{"formula": "Cr0.860Ru0.140", "source": "measured", "magnetic order": "antiferromagnetic"}